Reported measurements

Ge (for Li, 773 to 1073 K) | measured | activation energy of diffusion 0.57 eV
InP (vacancy-related diffusion, for In) | measured | activation energy of diffusion 3.9 eV
GaP (F-43m, zincblende, negative muonium, Ga tetrahedral site, for Mu) | measured | activation energy of diffusion 0.73 eV
Ti (β, for O, 1223 to 1688 K) | measured | activation energy of diffusion 2.0902 eV